Laboratory data

Measurements on Al2O3 (ceramic, 99.5% purity) yield a breakdown field of 0.1 MV/cm. Measurements on NaCl (d.c., 298 K) yield a breakdown field of 1.5 MV/cm. By experiment, one obtains for NaCl (doped with 0.001 mole fraction MnCl2, mean, 8 ms and 70 us impulses, 373 K) a breakdown field of 1.37 MV/cm. Measurements on ZrO2 (film, reactively sputtered film) yield a breakdown field of 4 MV/cm.